When KOsO3N (I41/a, H0_4 type) is measured, the unit cell is a = 5.66 Å, c = 13.11 Å.
Researchers measured Na1.5SmGeSe4.25 (monoclinic) and found that its unit cell is a = 22.508 Å, b = 11.031 Å, c = 6.826 Å.
Researchers measured La2GeS5 (monoclinic, La2GeS5 type, monoclinic angle is gamma (unique axis c)) and found that its unit cell is c = 12.72 Å.
When TiCr2 (cubic) is measured, the unit cell is a = 6.943 Å.
Researchers measured Pb2Ca6MnSi6O18(SO4)2(OH)2(H2O)4 (roeblingite, monoclinic) and found that its unit cell is a = 13.208 Å.
Researchers measured Pb4(S2O3)O2(OH)2 (sidpietersite, triclinic) and found that its unit cell is a = 7.447 Å.
Researchers measured Co2MnGe (Fm-3m, L2_1 Heusler) and found that its unit cell is a = 5.74 Å.
Researchers measured CaP4O11 and found that its unit cell is a = 8.856 Å, b = 12.72 Å, c = 8.707 Å.